Mn15Si26 (I-42d, shortest of several inequivalent distances, for Mn-Mn) by measurement -> bond length 2.9 Å
SrS (Fm-3m, NaCl type (B1), for Sr-S) by measurement -> bond length 3 Å
UGaNi (P-62m, Fe2P type, for Ga-Ni) by measurement -> bond length 2.5 Å
CsF (for Cs-F) by measurement -> bond length 3 Å
Po (α, cP1, for Po-Po, 298 K) by measurement -> bond length 3.4 Å
TaS2 (2H, for Ta-S) by measurement -> bond length 2.5 Å
KBr (for K-Br, 293 K) by measurement -> bond length 3.3 Å
CaO (Fm-3m, rock salt, for Ca-O, 298 K) by measurement -> bond length 2.4 Å
Nd0.8Sr0.2Mn0.8Co0.2O3 (Pnma, powder, orthorhombic perovskite, mixed Mn/Co site to O1, freeze-dried sample, for Mn-O) by measurement -> bond length 2 Å
Pt(NH3)4PtCl4 (Magnus green salt, for Pt-Pt) by measurement -> bond length 3.2 Å
Eu3O4 (Eu2SrO4 type, shortest, Eu2+ site, for Eu-O) by measurement -> bond length 2.6 Å
Cd0.98Mn0.02Te0.97Se0.03 (F-43m, zincblende, local distance around dilute Mn, for Mn-Te, 77 K) by measurement -> bond length 2.9 Å
IrSb (P63/mmc, NiAs type, for Ir-Sb) by measurement -> bond length 2.7 Å
Cs5(NH2)4N3 (P4/mnc, within azide anion, for N-N) by measurement -> bond length 1.2 Å
Ba3Si4Ta6O23 (P-62m, shortest Ta-O, Ta-O(2) and Ta-O(3), for Ta-O) by measurement -> bond length 1.9 Å
(As2O)(SO4)2 (terminal oxygen, average, for S-O) by measurement -> bond length 1.4 Å
Ru (shorter of two near-neighbour distances, for Ru-Ru) by measurement -> bond length 2.6 Å
UO2(OH)2 (γ, short bond in uranyl group, for U-O) by measurement -> bond length 1.8 Å
KZnF3 (Pm-3m, cubic perovskite, for Zn-F) by measurement -> bond length 2 Å
PdP2 (C2/c, PdP2 type, one of two distances, for P-P, 298 K) by measurement -> bond length 2.2 Å
OsAs2 (Pnnm, marcasite, two of the six metal-anion distances, for Os-As) by measurement -> bond length 2.5 Å
In2O3 (Ia-3, cubic bixbyite, shortest of several In-O distances, for In-O) by measurement -> bond length 2.1 Å
AlH3 (R-3c, powder, α, for Al-H) by measurement -> bond length 1.7 Å
CoSbS (Pmn21, marcasite type (costibite), two of three, for Co-S, 298 K) by measurement -> bond length 2.4 Å